[measured] BaTiO3 (approximate value): Young's modulus = 130 GPa
[measured] MgAl2O4 (spinel, from single-crystal elastic compliances, along [100], 298 K): Young's modulus = 171 GPa
[measured] AuSn (P63/mmc, film, δ, thick film): Young's modulus = 101 GPa
[measured] InSb (p-type, 1e-4 ohm m, along [111]): Young's modulus = 74.5 GPa
[measured] Fe78Si12B10 (amorphous, 298 K): Young's modulus = 118 GPa
[measured] Cu (polycrystal, typical value, deoxidised copper, 298 K): Young's modulus = 110 GPa
[measured] Cr: Young's modulus = 277 GPa
[measured] Al2O3 (ceramic, nominal 99.9% Al2O3, typical value, 298 K): Young's modulus = 386 GPa
[measured] Au (293 K): Young's modulus = 78.45 GPa
[measured] Si3N4 (amorphous): Young's modulus = 155 GPa
[measured] Pb0.71Sn0.29Te (Fm-3m, NaCl type, along [100], 298 K): Young's modulus = 106 GPa
[measured] KCl (Fm-3m, sylvite, along [100]): Young's modulus = 36.5 GPa
[measured] Al2O3 (ceramic, >99% alumina, 873 K): Young's modulus = 343 GPa
[measured] SiC (approximate, Oliver-Pharr analysis, 298 K): Young's modulus = 370 GPa
[measured] Ge0.3Se0.7 (amorphous): Young's modulus = 21 GPa
[measured] Si (derived from measured stiffnesses, along [111]): Young's modulus = 186.5 GPa
[measured] SiC (ceramic, α, sintered, 3.10 g/cm3, 298 K): Young's modulus = 410 GPa
[measured] BeAl2O4: Young's modulus = 446 GPa
[measured] SiC (hexagonal): Young's modulus = 430 GPa
[measured] Nb2SnC (polycrystal, 92-94 vol% single-phase, fully dense): Young's modulus = 216 GPa
[measured] SiC (powder, reinforcement particulate): Young's modulus = 450 GPa
[measured] Co (polycrystal, annealed, commercial purity): Young's modulus = 206.84 GPa
[measured] C (graphite, whisker, along fibre axis): Young's modulus = 980.66 GPa
[measured] SiC (ceramic, 98% SiC with free Si, 2-5% porosity): Young's modulus = 469 GPa